formula	density (experimental) [g/cm³]
HgS (metacinnabarite, specific gravity of natural mineral)	7.7
NbN (δ)	8.3
AlOOH (Cmcm, boehmite, calculated from X-ray cell)	3.07
H2PtCl6(H2O)6 (specific gravity)	2.43
WB (α)	16
MoB (β, orthorhombic)	8.5
SiO2 (high quartz (hexagonal, called α in source), high-temperature form)	2.533
RhBr3 (C2/m)	5.56
Sn (499 K)	7.184
KN5 (150 K)	2.002
La3Nb0.5Ga5.5O14 (langasite type, 298 K)	5.95
Mo (given as specific gravity)	10.19